Experimental results

Pb(Mg0.3333Nb0.6667)0.67Ti0.33O3 by measurement -> piezoelectric coefficient d33 2200 pC/N
Ba0.85Ca0.15Zr0.1Ti0.9O3 (ceramic) by measurement -> piezoelectric coefficient d33 620 pC/N